- UN (Fm-3m, rock salt): melting point (measured) 2850 °C
- Hg2GeSe2Te2 (incongruent): melting point (measured) 477 °C
- Ti (99.9% purity): melting point (measured) 1670 °C
- MgF2: melting point (measured) 1266 °C